Values from experiment

composition, source, unit cell
AuGa2, experimental, a = 6.076 Å
Cr2Ca3(SiO4)3 (uvarovite), experimental, a = 11.95 Å
"Mn (I-43m, A12, 293 K)", experimental, a = 8.894 Å
"Li2.8Fe5O8 (powder, rocksalt-type)", experimental, a = 8.389 Å
GdFe5 (hexagonal), experimental, "a = 4.92 Å, c = 4.11 Å"
"NaTaO3 (perovskite, pseudocubic one-formula cell)", experimental, a = 3.881 Å
NiTi (B19'), experimental, c = 4.646 Å
K2Ca2Mg(SO4)4(H2O)2 (polyhalite), experimental, "a = 6.96 Å, b = 6.97 Å"
Cu7S4 (anilite), experimental, "a = 7.89 Å, b = 7.84 Å, c = 11.01 Å"
"UGaNi (P-62m, Fe2P type, 5 K)", experimental, "a = 6.702 Å, c = 4.011 Å"
Sr2Bi4Ti5O18, experimental, c = 48.8 Å
"La2O3 (P-3m1, A-type hexagonal, along c)", experimental, c = 6.151 Å
"Ag2O (Pn-3m, cuprite)", experimental, a = 4.69 Å
"DyO0.77F1.46 (P4/nmm, tetragonal PbFCl type)", experimental, "a = 3.933 Å, c = 5.45 Å"
"DyCo4B (P6/mmm, CeCo4B type, 298 K)", experimental, a = 5.02 Å
Pb6Bi2S9 (heyrovskyite), experimental, "a = 13.71 Å, b = 31.21 Å, c = 4.13 Å"
"Rb3Bi (P63/mmc, Na3As type, phase stable below 503 K)", experimental, "a = 6.42 Å, c = 11.46 Å"
"Rb2SnO3 (powder, Pmcn setting)", experimental, "a = 10.7 Å, b = 7.49 Å, c = 5.75 Å"
Pb4V6O16(SeO3)3(H2O) (monoclinic), experimental, "a = 7.136 Å, b = 21.31 Å, c = 7.2 Å"
K2P2O5F2, experimental, "a = 12.614 Å, b = 7.585 Å, c = 7.195 Å"
"LiPb (Pm-3m, CsCl type)", experimental, a = 3.52 Å
"TiN (film, fcc, sputtered film, 53.8 at.% Ti, 45.0 at.% N, 1.2 at.% O)", experimental, a = 4.22 Å
"Th2Co7 (P63/mmc, powder, α, Ce2Ni7 type)", experimental, "a = 5.03 Å, c = 24.62 Å"
"MnO2 (I4/m, cryptomelane, α)", experimental, "a = 9.815 Å, c = 2.847 Å"